Values from experiment

## Ca3Al2O6 (ceramic, microwave frequency, sintered at 1425 C)
Experimental results
static permittivity: 14.5

## TbTiTaO6 (ceramic, aeschynite, at microwave frequency)
Experimental results
static permittivity: 36.8

## Al2O3 (ceramic, averaged over window operating temperatures)
Experimental results
static permittivity: 10.2

## EuO (undoped, 300 K)
Experimental results
static permittivity: 26.5

## CaCO3 (calcite, at 0.01 MHz, in the basal plane, 298 K)
Experimental results
static permittivity: 8.5

## Al2O3 (R-3c, corundum, at 100 kHz, natural mineral, before irradiation, 298 K)
Experimental results
static permittivity: 10.54

## Sr0.75Ba0.25Nb2O6 (at 1 kHz, 298 K)
Experimental results
static permittivity: 5000

## Na0.5Sm0.5TiO3 (ceramic, perovskite, at microwave frequency)
Experimental results
static permittivity: 100.5

## Se (amorphous, 10^2 to 10^10 Hz, 298 K)
Experimental results
static permittivity: 6

## Ca4.38Ni0.62Nb2TiO12 (ceramic, at microwave frequency)
Experimental results
static permittivity: 42

## CuCl (constant stress (unclamped))
Experimental results
static permittivity: 10

## Si (diamond)
Experimental results
static permittivity: 11.7